{"formula": "PrH2 (Fm-3m, β (fluorite), 300 K)", "source": "measured", "unit cell": "a = 5.52 Å"}
{"formula": "NbTe2 (NbTe2 type, monoclinic, 298 K)", "source": "measured", "unit cell": "a = 19.39 Å, b = 3.64 Å, c = 9.38 Å"}
{"formula": "ZnTe (300 K)", "source": "measured", "unit cell": "a = 6.1 Å"}
{"formula": "Fe2CrGa (Fm-3m, L2_1)", "source": "measured", "unit cell": "a = 5.82 Å"}